Reported measurements

formula & method & Curie temperature [K] \\
\hline
Zr0.95Ti0.05Zn2 & experiment & 34 \\
Pd2MnSn (Heusler) & experiment & 190 \\
Pt0.75Cr0.25 (approximate) & experiment & 423 \\
ErFe8.2Mn3.8 (I4/mmm, ThMn12 type, in 50 Oe) & experiment & 208 \\